Experiment gives CaO (cubic) a density of 3.352 g/cm³. Experiments find that MnO (Fm-3m, rocksalt (B1), X-ray density from unit cell) has a density of 5.365 g/cm³. Experiments find that SiO2 (amorphous, lechatelierite, listed as specific gravity) has a density of 2.2 g/cm³. Experiment gives Cu1.77S (digenite (cubic, deformed fluorite), S-rich side, 298 K) a density of 5.602 g/cm³. Experiments find that NaAlSi2O6 (C2/c, jadeite, approximate average specific gravity of gem material) has a density of 3.33 g/cm³. Experiments find that Cu9S5 (digenite) has a density of 5.55 g/cm³. Experiments find that PuMg2 (Fm-3m, CaF2 type) has a density of 4.83 g/cm³. Experiments find that MgAl2O4 (spinel) has a density of 3.5 g/cm³. Experiments find that NaNO2 (orthorhombic, 273 K) has a density of 2.17 g/cm³. Experiment gives KAlSiO4 (kalsilite, hexagonal, 298 K) a density of 2.617 g/cm³. Experiment gives KCl (1023 K) a density of 1.7932 g/cm³. Experiments find that LiAl(Si2O5)2 (petalite, specific gravity) has a density of 2.4 g/cm³. Experiment gives SnBr2I2 (288 K) a density of 3.631 g/cm³. Experiments find that ThO2 (thorianite) has a density of 9.86 g/cm³. Experiments find that S2NAsF6 (C2/m, monoclinic, X-ray density, 293 K) has a density of 2.66 g/cm³. Experiment gives CdSiO3 (monoclinic, 298 K) a density of 5.1 g/cm³. Experiments find that Cu3As (I-43d, cubic) has a density of 8 g/cm³. Experiment gives PbS (galena, average for natural mineral samples) a density of 7.5 g/cm³. Experiments find that YH2 has a density of 4.41 g/cm³. Experiments find that Na3Sb (α, hexagonal) has a density of 2.67 g/cm³. Experiment gives CaBe2(PO4)2 (hurlbutite) a density of 2.9 g/cm³. Experiment gives Ti (hcp, 293 K) a density of 4.54 g/cm³. Experiment gives Be2SiO4 (phenakite, 298 K) a density of 2.98 g/cm³. Experiment gives Bi (rhombohedral, 299 K) a density of 9.807 g/cm³. Experiment gives Ba3Zn2Fe24O41 (Z-type hexaferrite) a density of 5.38 g/cm³. Experiments find that Cd3N2 (Mn2O3 type) has a density of 7.67 g/cm³. Experiment gives BaB3O3(OH)5(H2O) a density of 2.9 g/cm³. Experiment gives C (diamond, type IIa) a density of 3.51 g/cm³. Experiment gives Mn2GeS4 (orthorhombic, experimental) a density of 3.56 g/cm³. Experiments find that ZnS (polycrystal, CVD standard grade, mixed cubic and hexagonal) has a density of 4.09 g/cm³. Experiments find that Y3Al5O12 (Ia-3d, garnet, Ti-doped) has a density of 4.56 g/cm³. Experiment gives ZnYb4S7 (C2/m, monoclinic) a density of 6.34 g/cm³.